compound & method & core-level binding energy [eV] \\
\hline
C3N4 (powder, graphitic, N 1s, sp2 C-N-C nitrogen, for N) & experiment & 398.7 \\
ZnSe (3p3/2, for Zn) & experiment & 89 \\
Ti (3p3/2, for Ti) & experiment & 34 \\
InSe (3d5/2, for In) & experiment & 445 \\
LaMnO3 (powder, perovskite, Mn 2p, lowest of three fitted components; La-deficient (La/Mn 0.91), for Mn) & experiment & 641.6 \\
Cs7O (5p1/2, Cs outside clusters, for Cs) & experiment & 14 \\
GaAs (2p3/2, sputtered surface, for As) & experiment & 1322.7 \\
NiO (film, Ni 2p3/2, fitted component of mixed corrosion film on Ni-20%Cu, 20 h in NaCl solution, for Ni) & experiment & 853.9 \\
AlN (film, Al 2p, nitride component of partly oxidised film, for Al) & experiment & 74.7 \\
Na2O (Na 1s, for Na) & experiment & 1072.5 \\
NiF2(H2O)4 (2p3/2, C 1s = 285.0 eV reference, for Ni) & experiment & 857.7 \\
B7O (hexagonal, 1s, highest of three components, for B) & experiment & 189.62 \\